Task: give the experimental result for MgF2 (at 404.66 nm, along c, 292.65 K).
Answer: refractive index 1.3957